Yb (α, at 0 K, calorimetric) | experimental | Debye temperature 118 K
V3Si (Pm-3n, A15, calorimetric, 293 K) | experimental | Debye temperature 500 K
Se (hexagonal, from measured room-temperature elastic constants, elastic) | experimental | Debye temperature 152 K
Na0.7WO3 (cubic, Hill average of measured adiabatic single-crystal elastic constants, elastic, 436 K) | experimental | Debye temperature 558 K
NaCl | experimental | Debye temperature 299 K
LaH2 | experimental | Debye temperature 243 K
Ni5Zr (F-43m, AuBe5 type) | experimental | Debye temperature 485 K
Ag (low temperature, calorimetric) | experimental | Debye temperature 229 K
YbCu2Si2 (from 10-14 K fit, T^3 term includes electronic 4f contribution, calorimetric) | experimental | Debye temperature 334 K
InP (cubic, 300 K) | experimental | Debye temperature 420 K
Ti0.7Ta0.3S2 (from T^3 term, counting one atom per mole, calorimetric) | experimental | Debye temperature 190 K
Y (α, value at 0 K, calorimetric) | experimental | Debye temperature 244 K
Tb (approximate value) | experimental | Debye temperature 170 K
C (diamond, low temperature limit) | experimental | Debye temperature 2230 K
CrCl3 (calorimetric) | experimental | Debye temperature 100 K
AgBr | experimental | Debye temperature 145 K